Laboratory data

Mg (ideal, residual resistivity subtracted, 80 K) | measured | resistivity 0.55 μΩ cm
Sb (ideal, residual resistivity subtracted, 273 K) | measured | resistivity 37.6 μΩ cm
Cu (273 K) | measured | resistivity 1.588 μΩ cm
Ta (Im-3m, bcc, 2200 K) | measured | resistivity 85.2 μΩ cm
W (900 K) | measured | resistivity 21.5 μΩ cm
WSi2 (along c, 293 K) | measured | resistivity 12.9 μΩ cm
Sn (white, residual resistivity subtracted, 295 K) | measured | resistivity 11 μΩ cm
Pt (99.85% pure, 293.15 K) | measured | resistivity 10.6 μΩ cm
Au0.448Pd0.552 (60 wt% Au, 300 K) | measured | resistivity 27.02 μΩ cm
OsO2 (rutile or MoO2 type, 300 K) | measured | resistivity 60 μΩ cm
Ni (99.5% purity, 293 K) | measured | resistivity 9.5 μΩ cm
Pd (273 K) | measured | resistivity 10.21 μΩ cm